Reported measurements

[measured] SiO2 (amorphous, fused quartz, approximate): linear thermal expansion coefficient = 0.4 10⁻⁶/K
[measured] TiC: linear thermal expansion coefficient = 7.9 10⁻⁶/K
[measured] Si (1000 K): linear thermal expansion coefficient = 4.258 10⁻⁶/K
[measured] Ho (along c, 298 K): linear thermal expansion coefficient = 19.5 10⁻⁶/K
[measured] SiC (particulate reinforcement): linear thermal expansion coefficient = 3.4 10⁻⁶/K
[measured] Hf2PbC: linear thermal expansion coefficient = 8.3 10⁻⁶/K
[measured] HgS (F-43m, metacinnabar (β), 484 to 621 K): linear thermal expansion coefficient = 4.3 10⁻⁶/K
[measured] BN (ceramic, graphite-like, hot-pressed, perpendicular to pressing direction, 294 to 1255 K): linear thermal expansion coefficient = 0.774 10⁻⁶/K